Reported measurements

P2O5 | measured | formation enthalpy -1527 kJ/mol
Hg2(NO3)2(H2O)2 (monoclinic) | measured | formation enthalpy -868 kJ/mol
AgNO3 (298 K) | measured | formation enthalpy -125 kJ/mol
WCl4 (298 K) | measured | formation enthalpy -443.08 kJ/mol
SrF2 (Fm-3m, fluorite) | measured | formation enthalpy -1217 kJ/mol
Cr2(SO4)3 (298 K) | measured | formation enthalpy -2949.7 kJ/mol
UO2SO3(H2O)4.5 (298.15 K) | measured | formation enthalpy -3009.6 kJ/mol
Ta2C (cph metal sublattice, 298 K) | measured | formation enthalpy -210 kJ/mol